| composition | hyperfine field [T], measured |
|---|---|
| Fe3C (cementite, in coal char activated carbon, for Fe, 298 K) | 20.5 |
| Fe2O3 (R-3c, hematite, for Fe, 295 K) | 51.75 |
| La2Co14B (16k1 site, for Co, along c, 4.2 K) | 15.65 |
| LaMnO3 (from low-temperature nuclear hyperfine specific heat, for Mn) | 36 |
| Sr0.7Nd0.3Fe9.7Co0.3O19 (P63/mmc, powder, magnetoplumbite, 2b site, nominal Fe-deficient composition, for Fe, 298 K) | 41.5 |
| DyCo2.5Fe1.5B (6i1 site, for Fe, 85 K) | 17.6 |
| TmFe4B (2c site, for Fe, 77 K) | 24.2 |
| Y1.5Gd1.5Fe5O12 (Ia-3d, powder, garnet, tetrahedral (d) site, for Fe, 298 K) | 40.4 |
| FeF2 (for Fe, 4.2 K) | 32.9 |
| Fe7S8 (monoclinic pyrrhotite, sextet 4 of 4, for Fe, 80 K) | 34.5 |
| Fe3C (cementite, surface contamination layer on annealed Fe-Si, for Fe, 298 K) | 21.1 |
| Ta0.8Fe0.2S3 (monoclinic, chain II site, field-induced, in 2.0 T applied field, for Fe, 4.2 K) | 0.55 |
| Fe0.94Si0.06 (Fe with 1 Si nearest neighbour, mechanically polished surface, for Fe, 298 K) | 30.7 |
| Gd2Co14B (4c site, for Co, 4.2 K) | 17.75 |
| Fe0.795Ga0.205 (disordered bcc, average, higher-field of two sites, for Fe) | 32.4 |
| Gd2Fe14B (4e site, for Fe, 298 K) | 27.9 |